Reported measurements

Ca3(PO4)2 (alpha) by measurement -> standard entropy 240.91 J/(mol K)
BaCO3 (Pnma, witherite, 298 K) by measurement -> standard entropy 112.2 J/(mol K)
MgV2O6 (298 K) by measurement -> standard entropy 160.8 J/(mol K)
Li (Im-3m, bcc, 298 K) by measurement -> standard entropy 29.115 J/(mol K)
Fe7S8 (sulfur-rich pyrrhotite, 298 K) by measurement -> standard entropy 485.8 J/(mol K)
NaAlSiO4 (nepheline, 298 K) by measurement -> standard entropy 124.4 J/(mol K)
PdTe (P63/mmc, kotulskite, 298.15 K) by measurement -> standard entropy 89.6 J/(mol K)
CuIn3Se5 (298 K) by measurement -> standard entropy 373 J/(mol K)
HfI4 (298.15 K) by measurement -> standard entropy 269.9 J/(mol K)
Nd3Se4 (heat capacity extrapolated below 56 K with Debye functions, 298.15 K) by measurement -> standard entropy 359.6 J/(mol K)
ZrTe5 (298.15 K) by measurement -> standard entropy 265.7 J/(mol K)
Sb2O4 (cervantite, 298 K) by measurement -> standard entropy 126.98 J/(mol K)
PbTe (cubic, 298 K) by measurement -> standard entropy 110 J/(mol K)
TaN (298 K) by measurement -> standard entropy 42.7 J/(mol K)
Rh (fcc, 298 K) by measurement -> standard entropy 31.8 J/(mol K)
KHF2 (tetragonal, 298 K) by measurement -> standard entropy 104.3 J/(mol K)
Pb3O4 (298 K) by measurement -> standard entropy 211.2 J/(mol K)
Li3N (298 K) by measurement -> standard entropy 62.59 J/(mol K)
MnSeO3(H2O)2 (derived from solubility product and dissolution enthalpies, uncertainty 24.1, 298.15 K) by measurement -> standard entropy 269.3 J/(mol K)
SiC (298 K) by measurement -> standard entropy 16.55 J/(mol K)
LaN (cubic, 298 K) by measurement -> standard entropy 60.5 J/(mol K)
SrBr2(H2O)6 (298 K) by measurement -> standard entropy 406 J/(mol K)
Ca2Mg5Si8O22(OH)2 (tremolite, 298.15 K) by measurement -> standard entropy 551.15 J/(mol K)
CsCl (α, 298.15 K) by measurement -> standard entropy 101.18 J/(mol K)